Measured properties

formula, source, monoclinic angle β [°]
K2Cu3O(SO4)3 (fedotovite), measured, 111
Cs1.75Pt(CN)4(H2O)1.5 (monoclinic), measured, 109
FeNb3Se10, measured, 114
"MoO2 (monoclinic, distorted rutile)", measured, 121
Ni3Sn4 (D7a), measured, 105
"Mg3(PO4)2(H2O)8 (vivianite type, synthetic polymorph II)", measured, 105
"VO2 (M2, stabilised by slight Cr substitution, monoclinic angle is gamma in setting A112/m)", measured, 92
Pr2(OH)4SO4(H2O)2 (powder), measured, 90